As measured, Sm (R-3m, α, α-Sm type, for Sm-Sm) is found to have a bond length of 3.61 Å. As measured, Ba(AlO(OH)2)2 (Pbca, α, shortest of several Al-O distances, for Al-O) is found to have a bond length of 1.71 Å.